Measured properties

PrFeO3 (293 K) | experimental | unit cell a = 5.48 Å, b = 5.58 Å, c = 7.79 Å
NpF4 (ZrF4 type) | experimental | unit cell a = 12.7 Å, b = 10.64 Å, c = 8.33 Å
Ti0.8Rh0.2 (Im-3m, bcc (βTi)) | experimental | unit cell a = 3.18 Å
MoF3 (R-3c, powder, VF3 type, rhombohedral) | experimental | unit cell a = 5.21 Å
Pr3Ni4Ga2 (La3Ni4Ga2 type, monoclinic, gamma = 99.2 deg) | experimental | unit cell a = 9.87 Å, b = 8.13 Å, c = 4.21 Å
Zn2(VO)(PO4)2 (I4cm, powder) | experimental | unit cell a = 8.92 Å, c = 9.04 Å
Ce (γ (fcc)) | experimental | unit cell a = 5.15 Å
Ag2HgI4 (F-43m, α, zincblende type (B3)) | experimental | unit cell a = 6.4 Å